Q: What Debye temperature has been measured for Al (diffraction, 300 K)?
A: 379 K.